Reported measurements

As measured, YbH2P3O10 (A2 setting) is found to have a unit cell of a = 5.617 Å, b = 6.666 Å, c = 10.011 Å.
Pb0.98Cd0.02Te (from fit to measured a(T), 10 K) was studied experimentally, and its unit cell equals a = 6.421 Å.
Fe0.9S (pyrrhotite, hexagonal) was studied experimentally, and its unit cell equals a = 3.45 Å, c = 5.75 Å.
BeI2 (α, orthorhombic) was studied experimentally, and its unit cell equals a = 11.18 Å, b = 5.94 Å, c = 6.04 Å.